## BaAl4 (I4/mmm, BaAl4 type)
Experimental results
unit cell: c = 11.25 Å

## Ce3Al (hexagonal)
Experimental results
unit cell: a = 7.04 Å, c = 5.45 Å

## Ba7.98Ga15.65Cu0.125Sn30.02 (I-43m, 4.5e+19 carriers per cm³, type-VIII clathrate, n-type, 300 K)
Experimental results
unit cell: a = 11.59 Å

## MnBePO4(OH) (vayrynenite)
Experimental results
unit cell: c = 4.75 Å

## Pr (P63/mmc, hcp (A3), 293 K)
Experimental results
unit cell: a = 3.67 Å

## NbH0.89 (β, orthorhombic (distorted bcc), cell angle gamma 89.4 deg)
Experimental results
unit cell: a = 4.83 Å, b = 4.89 Å, c = 3.44 Å

## Gd0.7Ca0.3MnO3 (polycrystal, orthorhombic)
Experimental results
unit cell: a = 5.55 Å, b = 7.51 Å, c = 5.34 Å

## YFe2
Experimental results
unit cell: a = 7.36 Å

## Pb2O (cuprite)
Experimental results
unit cell: a = 5.38 Å

## Mn0.25NbS2 (hexagonal)
Experimental results
unit cell: a = 6.64 Å, c = 12.47 Å

## Pb(Mg0.5W0.5)O3 (perovskite type)
Experimental results
unit cell: a = 4 Å

## Sc2Fe3Si5 (P4/mnc, Sc2Fe3Si5 type)
Experimental results
unit cell: a = 10.22 Å, c = 5.28 Å

## Cu3FeS8 (fukuchilite, cubic)
Experimental results
unit cell: a = 5.6 Å

## Fe2C (orthorhombic)
Experimental results
unit cell: a = 9.06 Å, b = 15.69 Å

## Ba4Al2Ti10O27
Experimental results
unit cell: a = 19.74 Å, b = 11.35 Å, c = 9.84 Å

## PdSb2 (cubic)
Experimental results
unit cell: a = 6.45 Å